| composition | spin-orbit splitting of the valence band [eV], experimental |
|---|---|
| InSb (300 K) | 0.82 |
| ZnTe (F-43m, zinc blende, room temperature, 298 K) | 0.91 |